composition, source, density [g/cm³]
"SnF2 (monoclinic, 293 K)", lab-measured, 4.87
"Mg2Si (cubic, 298 K)", lab-measured, 1.99
"N2H4 (solid, 268 K)", lab-measured, 1.146
"IrPSe (pyrite-type derivative, ordered, 298 K)", lab-measured, 10.3
"KMgCl3(H2O)6 (carnallite, 298 K)", lab-measured, 1.6
"Bi2Mo3O12 (α, observed density, 298 K)", lab-measured, 6.14
Pb2As2O7 (288 K), lab-measured, 6.85
"W (bcc, 298 K)", lab-measured, 19.254
NiSO4(H2O)7 (orthorhombic), lab-measured, 1.95
ZnSe, lab-measured, 5.266
Co (293 K), lab-measured, 8.836
"AgCl (Fm-3m, chlorargyrite, rock salt, 299 K)", lab-measured, 5.571
"Pu2C3 (body-centered cubic, theoretical (fully dense))", lab-measured, 12.7
Ta2O5 (α), lab-measured, 8.53
Cu8SiSe6 (theoretical density from X-ray cell), lab-measured, 6.27
"Mg (P63/mmc, hcp, 99.9% purity, mean value, 293 K)", lab-measured, 1.738